| compound | linear thermal expansion coefficient [10⁻⁶/K], measured |
|---|---|
| Pt (273 to 373 K) | 9 |
| Pu (C2/m, beta, body-centered monoclinic, high-temperature phase, not at room temperature) | 42 |
| (Fe0.94Cr0.06)3C (polycrystal, cementite, mean from 293 K to Curie temperature, along b, 293 K) | 5 |
| C (Fd-3m, diamond, 323 K) | 1.3 |